Values from experiment

LiB3O5 (at 532 nm, middle principal value, 293 K) was studied experimentally, and its refractive index equals 1.607.
As measured, Se (film, approximate, infrared antireflection coating) is found to have a refractive index of 2.6.
As measured, Mg1.56Fe0.44SiO4 (Pnma, at 589 nm, olivine, middle principal value) is found to have a refractive index of 1.697.
As measured, KFCa4Si8O20(H2O)8 (at 589 nm, apophyllite, least principal value) is found to have a refractive index of 1.535.
BaAl2Si6O16(H2O)5 (P21/m, at 589 nm, Ba analog of brewsterite, natural, New York, minor Sr, least principal value) was studied experimentally, and its refractive index equals 1.513.
As measured, As40Se60 (amorphous, film, at 632.8 nm, before light exposure, film under 100 nm thick) is found to have a refractive index of 3.05.
Na3AlF6 (film, at 550 nm, evaporated layer) was studied experimentally, and its refractive index equals 1.35.
As measured, Ca5(AsO4)3F (P63/m, at 589 nm, svabite, natural mineral, along c) is found to have a refractive index of 1.698.